Experimental results

Fe (Fm-3m, austenite (fcc), 1185 K) by measurement -> Young's modulus 120 GPa
U3Si (293 K) by measurement -> Young's modulus 189 GPa
MoSi2 (ceramic, porosity 0 to 5%, 294 K) by measurement -> Young's modulus 345 GPa
Pd77Cu6Si17 (amorphous) by measurement -> Young's modulus 96 GPa
Re (hexagonal close-packed, approximate value, 1073 K) by measurement -> Young's modulus 372 GPa
Mo (fibre, tensile) by measurement -> Young's modulus 320 GPa
Ta by measurement -> Young's modulus 191 GPa
Cu (commercial purity, electrolytic (ETP), 298 K) by measurement -> Young's modulus 120 GPa